Q: What effective paramagnetic moment has been measured for YBa2(Cu0.91Fe0.09)3O7.1 (superconducting sample, fit above Tc at 300 Oe, Curie constant of undoped YBa2Cu3O7 subtracted, for Fe)?
A: 3.2 μB.

Q: What effective paramagnetic moment has been measured for ErCo4B (free-ion rare-earth contribution subtracted, for Co)?
A: 2.4 μB.

Q: What effective paramagnetic moment has been measured for Cu(SO3F)2 (powder, for Cu)?
A: 2 μB.

Q: What effective paramagnetic moment has been measured for Ce0.4Pr0.6Al2 (average over both rare-earth atoms)?
A: 3.2 μB.

Task: give the experimental result for EuCo2P2 (for Eu).
Answer: effective paramagnetic moment 8.1 μB

Task: give the experimental result for YbCl3 (apparent moment at room temperature, includes second-order contribution, for Yb, 298 K).
Answer: effective paramagnetic moment 4.5 μB

Q: What effective paramagnetic moment has been measured for Ce (P63/mmc, β, for Ce, 298 K)?
A: 2.6 μB.

Q: What effective paramagnetic moment has been measured for CeCuGa3 (I4mm, polycrystal, BaNiSn3 type, modified Curie-Weiss fit above 100 K, for Ce)?
A: 2.4 μB.

Q: What effective paramagnetic moment has been measured for K2MnCl6 (Fm-3m, powder, K2PtCl6 type, for Mn)?
A: 3.9 μB.

Task: give the experimental result for NdGa2 (P6/mmm, AlB2 type, for Nd).
Answer: effective paramagnetic moment 3.7 μB

Task: give the experimental result for CeFeGe3 (I4mm, BaNiSn3 type, for Ce).
Answer: effective paramagnetic moment 2.6 μB

Q: What effective paramagnetic moment has been measured for FeCl2 (hexagonal, for Fe)?
A: 5.4 μB.

Q: What effective paramagnetic moment has been measured for MnSb (P63/mmc, NiAs type, for Mn)?
A: 4.5 μB.

Task: give the experimental result for MnB (for Mn).
Answer: effective paramagnetic moment 2.7 μB

Task: give the experimental result for ErBa2Cu3O6.8 (ceramic, for Er).
Answer: effective paramagnetic moment 9.1 μB

Task: give the experimental result for Nd (powder, from chi*T at this temperature, for Nd, 90 K).
Answer: effective paramagnetic moment 3.5 μB

Q: What effective paramagnetic moment has been measured for CeRhSi3 (I4mm, BaNiSn3 type, for Ce)?
A: 2.6 μB.

Q: What effective paramagnetic moment has been measured for U3Sb4 (I-43d, Th3P4 type, for U)?
A: 3 μB.

Task: give the experimental result for Fe(OH)2 (P-3m1, CdI2 type, for Fe, 298 K).
Answer: effective paramagnetic moment 5.2 μB

Task: give the experimental result for Cs3CoF6 (K3FeF6 type, for Co).
Answer: effective paramagnetic moment 5.4 μB

Task: give the experimental result for CeHg5 (for Ce).
Answer: effective paramagnetic moment 2.7 μB

Q: What effective paramagnetic moment has been measured for Nd3S4 (for Nd, 298 K)?
A: 3.4 μB.

Task: give the experimental result for MgMnF6 (R-3, LiSbF6 type, for Mn).
Answer: effective paramagnetic moment 3.9 μB

Task: give the experimental result for Cr(NH3)6Cl3 (for Cr).
Answer: effective paramagnetic moment 3.9 μB

Q: What effective paramagnetic moment has been measured for LaCrO3 (perovskite, for Cr)?
A: 3.9 μB.

Task: give the experimental result for YbMn6Ge6 (for Mn).
Answer: effective paramagnetic moment 2.8 μB

Q: What effective paramagnetic moment has been measured for Fe0.00175Cu0.99825 (Curie-Weiss fit at high temperature, for Fe)?
A: 3.9 μB.

Task: give the experimental result for KFeF4 (room-temperature effective moment, not from Curie-Weiss fit, for Fe, 298 K).
Answer: effective paramagnetic moment 3.9 μB

Task: give the experimental result for TbAl2 (for Tb).
Answer: effective paramagnetic moment 9.8 μB

Task: give the experimental result for CsMoF7 (for Mo, 298 K).
Answer: effective paramagnetic moment 0.2 μB

Q: What effective paramagnetic moment has been measured for TbRu4P12 (Im-3, filled skutterudite, for Tb)?
A: 9.8 μB.

Q: What effective paramagnetic moment has been measured for U3O8 (average per U atom, for U)?
A: 1.4 μB.